compound & method & monoclinic angle β [°] \\
\hline
TbO(OH) (monoclinic) & experiment & 109 \\
Pb5(VO4)2(CrO4)2(H2O) (cassedanneite) & experiment & 115.93 \\
Tm5(BO3)2F9 (293 K) & experiment & 100.5 \\
Na2In2GeSe6 (monoclinic) & experiment & 108.7 \\
YCl3(H2O)6 & experiment & 93.768 \\
Nb3Pd0.72Se7 & experiment & 95.47 \\
CaVF5 (CaCrF5 type) & experiment & 115.5 \\
(NH4)3P3O9 & experiment & 101.63 \\
La(BO2)3 (α, monoclinic) & experiment & 93.63 \\
KAl3Si3O10(OH)2 (muscovite 2M1) & experiment & 95.18 \\
S4N4Cl2 & experiment & 108.46 \\
PdPAs (PdP2 type, 298 K) & experiment & 126.1 \\
UO2MoO4(H2O)4 (umohoite) & experiment & 94 \\
Zn2(AsO4)(OH)(H2O) (legrandite) & experiment & 104.39 \\
Sc(PO3)3 (C form) & experiment & 97.92 \\
Ru(SO3H)2(NH3)4 (trans isomer) & experiment & 96.32 \\
BiVO4 & experiment & 90.43 \\
Fe3(PO4)2(H2O)4 (ludlamite) & experiment & 100.6 \\
LiGaO2 (β (high-pressure form, monoclinic)) & experiment & 94.56 \\
MnNa3P3O10(H2O)12 (kanonerovite, P21/n setting) & experiment & 89.8 \\
Na7.13Ag0.87Ge4Se10 (monoclinic) & experiment & 105.7 \\
Te3Cl2 (monoclinic) & experiment & 100.86 \\
H0.9MoO3 & experiment & 93.7 \\
Ca3Mg(SiO4)2 (merwinite, synthetic) & experiment & 92.09 \\
CuF2 (distorted rutile) & experiment & 83.6 \\
Mg2(UO2)(CO3)3(H2O)18 (bayleyite) & experiment & 93.1 \\
RbMnF4(H2O) (298 K) & experiment & 105.54 \\
Th2(BO4)(PO4) (monoclinic) & experiment & 103.75 \\
CaMgPO4F (isokite) & experiment & 121.47 \\
Na2GeS3 (monoclinic) & experiment & 115.7 \\
Rb4GeP4S12 (monoclinic) & experiment & 100.62 \\
CoSeO3(H2O)2 (cobaltomenite) & experiment & 98.87 \\